formula, source, magnetic order
"Fe3Pt (fcc, atomically disordered)", lab-measured, ferromagnetic